TaBe3 (R-3m, NbBe3 type) | measured | unit cell a = 4.53 Å, c = 20.95 Å
BaSnO3 (perovskite) | measured | unit cell a = 4.12 Å